Reported measurements

Researchers measured CdGeO3 (garnet-like high-pressure phase, average, eight-coordinated Cd(I) site, for Cd-O) and found that its bond length is 2.45 Å.
Researchers measured VO2 (P21/c, short distance within V pairs, for V-V) and found that its bond length is 2.62 Å.
Researchers measured Np (Pnma, α, orthorhombic, for Np-Np, 293 K) and found that its bond length is 2.6 Å.
Researchers measured CuI (for Cu-I) and found that its bond length is 2.62 Å.
When MnSiO3 (pyroxmangite, tetrahedron mean, site Si3, for Si-O) is measured, the bond length is 1.633 Å.
When ReP4 (orthorhombic, metal-metal pair distance, for Re-Re) is measured, the bond length is 3.012 Å.
Researchers measured PbMo6Se8 (shorter intracluster distance, for Mo-Mo) and found that its bond length is 2.697 Å.
When KH3(SeO4)2 (Se-OH bond, H2SeO4 unit, for Se-O) is measured, the bond length is 1.685 Å.
Researchers measured Nd1.2Sr1.8Mn2O7 (polycrystal, apical Mn-O(2), for Mn-O, 298 K) and found that its bond length is 2.038 Å.
When CaCO3 (Pnma, aragonite, average in carbonate group, for C-O) is measured, the bond length is 1.282 Å.
When ReCl3 (terminal Cl, out of plane, for Re-Cl) is measured, the bond length is 2.29 Å.
When PdU2S4 (Fdd2, shorter of two distances, for Pd-S) is measured, the bond length is 2.38 Å.
When Cu2(AsO4)(OH) (olivenite, four short bonds, octahedral (4+2) Cu site, for Cu-O) is measured, the bond length is 1.99 Å.
When Er2Si2O7 (RE Di D, mean over 6-coordinated Er site, for Er-O) is measured, the bond length is 2.26 Å.
Researchers measured Ba(N3)2 (P21/m, N2-N3 in asymmetric azide II ion, for N-N) and found that its bond length is 1.158 Å.
Researchers measured SrCl2 (for Sr-Cl) and found that its bond length is 2.99 Å.
Researchers measured Ca2Cu(OH)4(B(OH)4)2 (P-1, henmilite, shorter of two Cu-O distances, for Cu-O) and found that its bond length is 1.939 Å.
When Tl4O3 (P21/m, monoclinic, shortest Tl3+-O distance in distorted octahedron, for Tl-O) is measured, the bond length is 2.2 Å.
When Cu12Sb4S13 (I-43m, tetrahedrite, for Sb-S) is measured, the bond length is 2.45 Å.
When N2O4 (cubic, for N-N, 145 K) is measured, the bond length is 1.726 Å.
Researchers measured BaGe3O6(OH)2 (C2/c, Ge(1) site, shortest, for Ge-O) and found that its bond length is 1.851 Å.
When CaAl12O19 (hibonite, shortest Al-O distance, tetrahedral Al(2) site, for Al-O) is measured, the bond length is 1.801 Å.
When ThSe (Fm-3m, NaCl type (B1), for Th-Se) is measured, the bond length is 2.945 Å.
Researchers measured InSe (R3m, for In-In) and found that its bond length is 2.82 Å.